Reported measurements

Task: give the experimental result for Cs (298 K).
Answer: cohesive energy 19 kcal/mol